In the laboratory, Al (298 K) shows an elastic constant C44 of 28.4 GPa.

In the laboratory, Al (300 K) shows an elastic constant C44 of 28 GPa.